Laboratory data

By experiment, one obtains for SiC (α, particulate in melt-infiltrated SiC/SiC composite matrix) a Young's modulus of 405.9 GPa.

Measurements on Cr2AlC (polycrystal, parallel to compaction direction, sample density 4.95 g/cm3) yield a Young's modulus of 299 GPa.

By experiment, one obtains for C60 (fcc fullerene crystal, approximate) a Young's modulus of 18 GPa.

Measurements on Ni (polycrystal, magnetically saturated, quasi-isotropic, 433 K) yield a Young's modulus of 222.5 GPa.

Measurements on As2Se3 (amorphous) yield a Young's modulus of 20 GPa.

By experiment, one obtains for Ti50Be40Zr10 (amorphous, melt-spun metallic glass ribbon) a Young's modulus of 105 GPa.

By experiment, one obtains for Fe0.9934V0.0066 (minor C, Si, Mn, 0.27% Ni impurities, 298 K) a Young's modulus of 216.73 GPa.

Measurements on AuSn (P63/mmc, δ, bulk specimen) yield a Young's modulus of 71 GPa.

Measurements on Ti0.9557In0.0443 (P63/mmc, polycrystal, alpha, 10 wt% In, acicular martensitic microstructure) yield a Young's modulus of 124.1 GPa.

By experiment, one obtains for Mo (bcc) a Young's modulus of 334 GPa.

Measurements on Cu0.71Zn0.29 (70/30 brass) yield a Young's modulus of 100 GPa.

By experiment, one obtains for Si3N4 (ceramic, hot-pressed, purity above 95%) a Young's modulus of 310 GPa.

By experiment, one obtains for Si (film, LPCVD polysilicon, 0.33 um thick, CMOS) a Young's modulus of 168 GPa.

By experiment, one obtains for Nd (hexagonal) a Young's modulus of 41.4 GPa.

Measurements on NbSi2 yield a Young's modulus of 362.8 GPa.

Measurements on Al (polycrystal, Hill average of single-crystal elastic constants, 77.2 K) yield a Young's modulus of 77.5 GPa.

Measurements on Co0.95Pd0.05Te0.05Sb3 (polycrystal, skutterudite) yield a Young's modulus of 137.8 GPa.

By experiment, one obtains for Zr2Be17 (1144 K) a Young's modulus of 276 GPa.

Measurements on Cu (thin rod) yield a Young's modulus of 125 GPa.

By experiment, one obtains for Cd a Young's modulus of 56 GPa.

Measurements on Si ((100) face, undoped, at 50 nm indentation depth, 298 K) yield a Young's modulus of 165 GPa.

By experiment, one obtains for C (monolayer, graphene, in the basal plane) a Young's modulus of 1100 GPa.

Measurements on Nb3Sn (Pm-3n, polycrystal, A15, doped with 0.3 at.% Zr, 300 K) yield a Young's modulus of 150 GPa.

Measurements on Ta0.6W0.4 (polycrystal, powder metallurgy, read from smoothed curve) yield a Young's modulus of 290 GPa.